PbO (red, 298 K) | lab-measured | formation enthalpy -219.39 kJ/mol
LiF (Fm-3m, rock-salt, 298 K) | lab-measured | formation enthalpy -611.9 kJ/mol
Mg3(PO4)2 (powder, weighted average of calorimetric and third-law values, 298.15 K) | lab-measured | formation enthalpy -3745.1 kJ/mol
ZnF2 (tetragonal) | lab-measured | formation enthalpy -764 kJ/mol
AgCl (298 K) | lab-measured | formation enthalpy -126 kJ/mol
CsCl (298 K) | lab-measured | formation enthalpy -442.8 kJ/mol
LiAlSiO4 (β-eucryptite, 298 K) | lab-measured | formation enthalpy -2115 kJ/mol
NdOCl (tetragonal, 298 K) | lab-measured | formation enthalpy -1005.8 kJ/mol
Zn2SiO4 (hexagonal, 298 K) | lab-measured | formation enthalpy -1643.1 kJ/mol
Rb3F3(H2O)1 | lab-measured | formation enthalpy -1960 kJ/mol
H4SiO4 (298 K) | lab-measured | formation enthalpy -1481.1 kJ/mol
Li2O2 | lab-measured | formation enthalpy -640 kJ/mol
V2O3 (karelianite, 298 K) | lab-measured | formation enthalpy -1226 kJ/mol
Ca3Al2Si3O12 (grossular, 298 K) | lab-measured | formation enthalpy -6632.8 kJ/mol
PdCl2 (298 K) | lab-measured | formation enthalpy -198.7 kJ/mol
FeCl3 (298 K) | lab-measured | formation enthalpy -399.7 kJ/mol
TiO2 (P42/mnm, rutile, 298 K) | lab-measured | formation enthalpy -932 kJ/mol
Al4C3 (298 K) | lab-measured | formation enthalpy -195.7 kJ/mol
NiO (298 K) | lab-measured | formation enthalpy -244 kJ/mol
Cu3(PO4)2 (298 K) | lab-measured | formation enthalpy -2231.4 kJ/mol
KMg3AlSi3O10(OH)2 (phlogopite, ordered, 298.15 K) | lab-measured | formation enthalpy -6246 kJ/mol
CrBr2 (monoclinic, 298 K) | lab-measured | formation enthalpy -302.1 kJ/mol
SiO2 (α, 298 K) | lab-measured | formation enthalpy -911.5 kJ/mol
ScBr3 (298 K) | lab-measured | formation enthalpy -743.1 kJ/mol
Si2N2O (sinoite, 298.15 K) | lab-measured | formation enthalpy -925 kJ/mol
CdO (fcc, 298 K) | lab-measured | formation enthalpy -258.2 kJ/mol
Ca3N2 (298 K) | lab-measured | formation enthalpy -431 kJ/mol
Nb2C (298 K) | lab-measured | formation enthalpy -186.3 kJ/mol
Ca3Cr2Si3O12 (uvarovite, 298 K) | lab-measured | formation enthalpy -6034.6 kJ/mol
Y2O3 (298 K) | lab-measured | formation enthalpy -1905.3 kJ/mol
InSb (F-43m, sphalerite) | lab-measured | formation enthalpy -32.6 kJ/mol
FeO (cubic) | lab-measured | formation enthalpy -271 kJ/mol